BeBr2(H2S)2 (298.15 K) by measurement -> formation enthalpy -469 kJ/mol
Re3Cl9 (hexagonal, 298 K) by measurement -> formation enthalpy -789 kJ/mol
Cu2S (chalcocite, 298 K) by measurement -> formation enthalpy -80 kJ/mol
ZnSO4(H2O)7 (298 K) by measurement -> formation enthalpy -3080 kJ/mol
VC (298 K) by measurement -> formation enthalpy -101 kJ/mol
MgO by measurement -> formation enthalpy -602 kJ/mol
Sb2O4 (298 K) by measurement -> formation enthalpy -908 kJ/mol
Mg3Si4O10(OH)2 (298 K) by measurement -> formation enthalpy -5920 kJ/mol